Experimental results

## Cr2Si2Te6 (bulk, approximate)
Experimental results
Curie temperature: 33 K

## FePd (tetragonal)
Experimental results
Curie temperature: 760 K